Experimental results

formula & method & density [g/cm³] \\
\hline
RbAuO2 (Cmcm, KCuO2 type) & experiment & 6.2 \\
NaCa2Fe5Mg(PO4)6(H2O)2 (wicksite) & experiment & 3.54 \\
P (P2/c, violet phosphorus (Hittorf's, monoclinic, P2/n)) & experiment & 2.369 \\
ThGe1.5 (distorted AlB2 type) & experiment & 9.44 \\
TaC (298 K) & experiment & 14.65 \\
Rh (rounded to integer) & experiment & 12 \\
NaNO3 (soda niter, given as specific gravity) & experiment & 2.266 \\
SnS (Pnma, herzenbergite, calculated from X-ray cell) & experiment & 5.197 \\
GaCl3 (288 to 298 K) & experiment & 2.37 \\
P3N5 (crystal or theoretical maximum density) & experiment & 2.77 \\
GdSi2 (tetragonal) & experiment & 6.19 \\
Cr2O3 & experiment & 5.21 \\